Values from experiment

Cs (Im-3m, bcc, for Cs-Cs, 100 K) by measurement -> bond length 5.25 Å
Na3As (Na3As type (DO18), three in-plane neighbours; two more at 299 pm, for Na-As) by measurement -> bond length 2.94 Å
Zn(PO3)2 (polymetaphosphate, mean over all PO4 tetrahedra, for P-O) by measurement -> bond length 1.54 Å
CuCo2S4 (Fd-3m, powder, carrollite, octahedral site, for Co-S) by measurement -> bond length 2.253 Å
LaIrSi (P213, LaIrSi (ZrOS) type, three shorter of four La-Si distances, for La-Si) by measurement -> bond length 3.172 Å
KF (for K-F) by measurement -> bond length 2.672 Å
Sc2O2S (P63/mmc, hexagonal, for Sc-O) by measurement -> bond length 2.167 Å
MnAs (P63/mmc, NiAs type, for Mn-As) by measurement -> bond length 2.58 Å
SrCl2 (Fm-3m, fluorite, for Sr-Cl) by measurement -> bond length 3.031 Å
CsHgCl3 (deformed perovskite, for Hg-Cl) by measurement -> bond length 2.29 Å
K2Cr2O7 (average bridging Cr-O bond, longer than non-bridging, for Cr-O) by measurement -> bond length 1.79 Å
CdS (P63mc, wurtzite, three equivalent non-axial bonds, for Cd-S) by measurement -> bond length 2.525 Å